Laboratory data

| compound | Curie temperature [K], experimental |
|---|---|
| Ga0.963Mn0.037As (before hydrogenation) | 70 |
| Sr2FeMoO6 (double perovskite, approximate) | 415 |
| ErFe1.2Mn0.8H4.53 | 20 |
| Dy0.4Er0.6Al2 (in 19 kOe field) | 39 |
| Sr2FeMoO6 (ordered double perovskite) | 415 |
| Tl2Mn2O7 (Fd-3m, pyrochlore) | 118 |
| Mg1.1Fe1.85Sb0.05O4 (Fd-3m, polycrystal, spinel) | 650 |
| Sr2CrReO6 (I4/m, double perovskite) | 620 |
| Er (hexagonal) | 20 |
| Mn0.384Zn0.244Ni0.122Fe2.250O4 (Fd-3m, spinel) | 606 |
| Fe72Pt28 (Fm-3m, disordered fcc (A1), disordered alloy) | 368 |
| Fe85B10Zr5 (amorphous) | 411 |
| CrTe (P63/mmc, NiAs type) | 334 |
| Ni0.82Fe0.18 (Fm-3m, fcc) | 803 |
| ErFe8.6Mn3.4 (I4/mmm, ThMn12 type, in 50 Oe) | 250 |
| CuV0.25Cr1.75S4 | 267 |